In the laboratory, BaTi4O9 (ceramic, at 4 GHz) shows a static permittivity of 40.